Measured properties

CdSe (P63mc, wurtzite, lower Γ7 valence band, not the topmost, along c) by measurement -> hole mass 0.37 m_e